formula	Pockels coefficient (experimental) [pm/V]
Sr4KLiNb10O30 (at 633 nm, tetragonal, effective r_c, from half-wave voltage, DC field along c)	260